composition, source, heat capacity [J/(mol K)]
NaF (276.2 K), lab-measured, 45.88